Measured properties

Rh0.4Zr0.6 by measurement -> superconducting temperature 6.4 K
LaFeAsO0.86F0.14 by measurement -> superconducting temperature 20 K